composition, source, unit cell
"ZnO (film, as-deposited, strained nanocrystallites in partly amorphous film, along c)", measured, c = 5.367 Å
"Gd (Im-3m, bcc, phase above 1262 C, structure assignment uncertain)", measured, a = 4.06 Å
USn3, measured, a = 4.609 Å
"Ca10(SiO4)(PO4)4(SO4)F2 (P63/m, apatite)", measured, "a = 9.45 Å, c = 6.96 Å"
RhGe1.5Se1.5 (trigonal), measured, "a = 12.06 Å, c = 14.826 Å"
GaS (hexagonal), measured, "a = 3.587 Å, c = 15.492 Å"
ThO2 (298 K), measured, a = 5.596 Å
H2O (hexagonal ice), measured, "a = 4.523 Å, c = 7.367 Å"
YBa2Cu3O6.67 (orthorhombic), measured, "a = 3.829 Å, b = 3.882 Å, c = 11.715 Å"
ZrC, measured, a = 4.685 Å
Pb3Bi2S6 (xilingolite), measured, "a = 13.65 Å, b = 4.078 Å, c = 20.68 Å"
Cs0.32WO3 (hexagonal), measured, "a = 7.4 Å, c = 7.6 Å"